Experimental results

[measured] Al2O3 (ceramic, 99% purity ceramic, 293 to 423 K): linear thermal expansion coefficient = 5.5 10⁻⁶/K
[measured] TiC (approximate): linear thermal expansion coefficient = 8.3 10⁻⁶/K
[measured] CaMnO3: linear thermal expansion coefficient = 17.5 10⁻⁶/K
[measured] BeCr2O4 (298 to 773 K): linear thermal expansion coefficient = 6.74 10⁻⁶/K
[measured] Al6Si2O13 (polycrystal, 298 to 1273 K): linear thermal expansion coefficient = 5.1 10⁻⁶/K
[measured] Al2TiO5 (pseudobrookite, along a): linear thermal expansion coefficient = 9.5 10⁻⁶/K
[measured] LaB4 (along a): linear thermal expansion coefficient = 7.17 10⁻⁶/K
[measured] Mg0.26Fe1.74SiO4 (olivine, natural sample, along c, 293 to 873 K): linear thermal expansion coefficient = 13.9 10⁻⁶/K